[measured] TiC (sample density 4.77 g/cm3, 296.2 K): thermal conductivity = 0.322 W/(cm K)
[measured] CrSi (polycrystal, 353 K): thermal conductivity = 0.152 W/(cm K)
[measured] InP (solid at the melting point, 1343 K): thermal conductivity = 0.1 W/(cm K)
[measured] ZnO (ceramic, sintered, density 5.20 g/cm3, 365.6 K): thermal conductivity = 0.206 W/(cm K)
[measured] CsI (227 K): thermal conductivity = 0.014 W/(cm K)
[measured] SiC (P63mc, 4H, heavily nitrogen-doped n-type substrate, along c, 298 K): thermal conductivity = 3.3 W/(cm K)
[measured] Al2O3 (ceramic, 99.5% pure alumina, typical value): thermal conductivity = 0.37 W/(cm K)
[measured] Nb (purity at least 99.9%, 1000 K): thermal conductivity = 0.644 W/(cm K)
[measured] Cd (at least 99.9% pure, 6 K): thermal conductivity = 44.2 W/(cm K)
[measured] GaAs (high resistivity, typical value): thermal conductivity = 0.46 W/(cm K)
[measured] CaTiO3 (353.5 K): thermal conductivity = 0.0444 W/(cm K)
[measured] Th0.736U0.264O2 (solid solution, 471.2 K): thermal conductivity = 0.0481 W/(cm K)
[measured] Na2S2O3(H2O)5 (cast from melt, 295 K): thermal conductivity = 0.0136 W/(cm K)
[measured] PbS (Fm-3m, rock-salt, 300 K): thermal conductivity = 0.02 W/(cm K)
[measured] SiC (polycrystal, β, CVD, 99.4% dense, 0.05 um grains, 373 K): thermal conductivity = 0.137 W/(cm K)
[measured] Fe (low-temperature maximum of pure metal, 20 K): thermal conductivity = 9.97 W/(cm K)